Experimental results

## GaSb (at 619.9 nm, 300 K)
Measured results
refractive index: 5.2

## K0.02Na0.6Ca0.38Al1.38Si2.62O8 (at 589 nm, plagioclase, natural, unheated, greatest principal value)
Measured results
refractive index: 1.6